Reported measurements

Si (intrinsic (lattice) mobility, drift, 298 K) | lab-measured | electron mobility 1350 cm²/(V s)
GaAs (semi-insulating, undoped, LEC-grown, 2.44e7 ohm cm, Hall, 300 K) | lab-measured | electron mobility 6040 cm²/(V s)
Se (amorphous, approximate, trap-controlled drift mobility, drift, 298 K) | lab-measured | electron mobility 0.005 cm²/(V s)
GaAs (film, 7.5e+19 carriers per cm³, n-type, Ge-doped, amphoteric dopant) | lab-measured | electron mobility 25 cm²/(V s)
HgI2 (300 K) | lab-measured | electron mobility 100 cm²/(V s)
InAs (approximate, 300 K) | lab-measured | electron mobility 33000 cm²/(V s)
In0.52Ga0.48As (4e+16 carriers per cm³, n-type, undoped, 77 K) | lab-measured | electron mobility 13140 cm²/(V s)
Ga0.11In0.89As (3.6e+16 carriers per cm³, 77 K) | lab-measured | electron mobility 29400 cm²/(V s)
GaSb (low-field) | lab-measured | electron mobility 4000 cm²/(V s)
CdS (film, In-doped (2 wt%), n = 1e20-1e21 cm-3, co-evaporated) | lab-measured | electron mobility 20 cm²/(V s)
PtSb2 (Pa-3, pyrite, mixed-conduction range, 300 K) | lab-measured | electron mobility 420 cm²/(V s)
In2O3 (film, 1e+20 carriers per cm³, Sn-doped, spray pyrolysis film) | lab-measured | electron mobility 75 cm²/(V s)
GaN (P63mc, wurtzite, low doping, about 1e15 cm-3, 298 K) | lab-measured | electron mobility 1500 cm²/(V s)
CdS | lab-measured | electron mobility 150 cm²/(V s)
InP (F-43m, film, 2.5e+14 carriers per cm³, zincblende, n-type VPE layer, Hall, 77 K) | lab-measured | electron mobility 131600 cm²/(V s)
GaAs (intrinsic, low impurity concentration, 300 K) | lab-measured | electron mobility 8500 cm²/(V s)
InP (film, 1.5e+16 carriers per cm³, n-type epilayer, unintentionally doped, Hall) | lab-measured | electron mobility 3262 cm²/(V s)
Si (impurity concentration 1e17 cm-3, 300 K) | lab-measured | electron mobility 700 cm²/(V s)
ZnO (n-type, as-grown by CVT, peak mobility, Hall, 70 K) | lab-measured | electron mobility 358 cm²/(V s)
SiC (F-43m, film, 7e+16 carriers per cm³, 3C, n-type, undoped, CVD, Hall) | lab-measured | electron mobility 500 cm²/(V s)
GaN (film, unintentionally doped n-type, peak mobility, Hall, 130 K) | lab-measured | electron mobility 1450 cm²/(V s)
ZnAs2 (monoclinic) | lab-measured | electron mobility 500 cm²/(V s)
ZnO (film, 3.4e+17 carriers per cm³, n-type, annealed at 800 C, c-axis-oriented film, in the basal plane, Hall, 300 K) | lab-measured | electron mobility 23.2 cm²/(V s)
PbTe (Fm-3m, NaCl type, limited by polar optical scattering) | lab-measured | electron mobility 1700 cm²/(V s)